CeO2 (for O, 1123 to 1423 K) | experimental | diffusion prefactor D0 0.00019 cm²/s
Nb0.35U0.65 (polycrystal, for U, 1323 to 1493 K) | experimental | diffusion prefactor D0 0.000125 cm²/s
Mo (for Mo) | experimental | diffusion prefactor D0 4.52 cm²/s
Si (amorphous, film, intrinsic, self-ion-implanted, H peak 3e20 cm-3, for H, 653 to 913 K) | experimental | diffusion prefactor D0 0.4 cm²/s
W (Im-3m, bcc, for O) | experimental | diffusion prefactor D0 0.00013 cm²/s
Fe0.8V0.2 (Im-3m, alpha, chemical interdiffusion, for V, 1223 to 1523 K) | experimental | diffusion prefactor D0 0.71 cm²/s
Au (for Au) | experimental | diffusion prefactor D0 0.09 cm²/s
Cu0.696Zn0.304 (for Cu, 873 to 1173 K) | experimental | diffusion prefactor D0 0.34 cm²/s
Fe (Im-3m, bcc, paired with paramagnetic Q 287.0 kJ/mol, for W) | experimental | diffusion prefactor D0 150 cm²/s
Zn (for In, in the basal plane, 444 to 689 K) | experimental | diffusion prefactor D0 0.14 cm²/s
Pd (Fm-3m, fcc, for Pd, 1323 to 1773 K) | experimental | diffusion prefactor D0 0.205 cm²/s
Nb (bcc, high-temperature Arrhenius regime, for D) | experimental | diffusion prefactor D0 0.00052 cm²/s
Zr0.88Mg0.12O1.88 (Fm-3m, cubic fluorite, high-temperature cubic single-phase region, for O) | experimental | diffusion prefactor D0 0.000102 cm²/s
CuZn (β, ordered, 45.65-48.1 at.% Zn, curved Arrhenius plot, linear approximation, for Zn, 537 to 653 K) | experimental | diffusion prefactor D0 163 cm²/s
Cr0.026Zr0.974 (polycrystal, β, for Cr, 1233 to 1373 K) | experimental | diffusion prefactor D0 0.19 cm²/s
NaCl (single-vacancy contribution, for Cl, 793 to 1018 K) | experimental | diffusion prefactor D0 2.2 cm²/s